Measured properties

According to lab measurements, AmFe2 (Fd-3m, C15 cubic Laves, antiparallel to total magnetization, for Am) has an ordered moment of 0.4 μB.

In the laboratory, Tb0.798Pr0.202 (R-3m, Sm-type, amplitude of sinusoidal modulation, average over Tb and Pr atoms, for Tb/Pr, in the basal plane, 4.2 K) shows an ordered moment of 6.58 μB.